formula	magnetic order (experimental)
Eu3Ti2O7	ferromagnetic
Ni0.80Fe0.20 (Fm-3m, fcc (A1))	ferromagnetic
Ca2FeCoO5 (Pbcm, brownmillerite, G-type)	antiferromagnetic
Ba2MnUO6 (Fm-3m)	ferrimagnetic
MnO (distorted NaCl type)	antiferromagnetic
TbSb (MnO-type magnetic structure)	antiferromagnetic
DyCo3FeB	ferrimagnetic
LiDyF4	antiferromagnetic
Fe2MnO4 (jacobsite)	ferrimagnetic
EuCu2P2 (I4/mmm, polycrystal, ThCr2Si2 type, about 13% Cu deficient)	ferromagnetic
Tb0.66Y0.34Sb	antiferromagnetic
Fe2O3 (γ, spinel type)	ferrimagnetic
Fe2O3 (α (hematite), canted spins, weak ferromagnetism)	antiferromagnetic
GdCo12B6	ferrimagnetic
ErRh4B4 (low-temperature normal state, below reentrant transition)	ferromagnetic
ErVO3 (distorted perovskite, G-type V order, weak ferromagnetic component)	antiferromagnetic
DyTiO3 (Pnma)	ferrimagnetic
MnAlGe	ferromagnetic
DyNi2B2C (LuNi2B2C type)	antiferromagnetic
ErSb (Fm-3m, NaCl type)	antiferromagnetic
Nd5Fe18B18 (Pccn, η, orthorhombic Nowotny phase)	ferromagnetic
CrSiTe3 (R-3)	ferromagnetic
CsMnF3 (P63/mmc, slightly noncollinear sublattices, weak ferromagnetism)	antiferromagnetic
FeCr2S4 (spinel)	ferrimagnetic
Fe3Si4O10(OH)2 (minnesotaite, metamagnetic above about 0.5 T)	antiferromagnetic
NdCoAsO	antiferromagnetic
ErFeO3 (Pnma, canted, weak ferromagnetism)	antiferromagnetic
Ce0.84La0.16Ru2Si2	antiferromagnetic
Pt2MnGa (L21)	antiferromagnetic
MnTe (hexagonal layered Mn sublattice)	antiferromagnetic
CoF2 (tetragonal)	antiferromagnetic
La2NiO4 (K2NiF4 type, canted)	antiferromagnetic